Ru (P63/mmc, hcp, along c, 100 K) was studied experimentally, and its resistivity equals 1.08 μΩ cm.